{"formula": "GaAs (doped 1e17-1e18 cm-3)", "source": "measured", "electron mobility [cm²/(V s)]": 4000}
{"formula": "ZnO (film, 6.6e+20 carriers per cm³, Al-doped, sputtered at 150 C, annealed 400 C, Hall)", "source": "measured", "electron mobility [cm²/(V s)]": 2.107}
{"formula": "Al0.83Ga0.17As (7e+17 carriers per cm³, n-type, Si-containing, Hall, 300 K)", "source": "measured", "electron mobility [cm²/(V s)]": 85}
{"formula": "GaN (n-type, low-field)", "source": "measured", "electron mobility [cm²/(V s)]": 1000}
{"formula": "HgS (β-HgS)", "source": "measured", "electron mobility [cm²/(V s)]": 250}
{"formula": "AgIn9Te14 (Hall, 600 K)", "source": "measured", "electron mobility [cm²/(V s)]": 40}
{"formula": "HgSe (298 K)", "source": "measured", "electron mobility [cm²/(V s)]": 10000}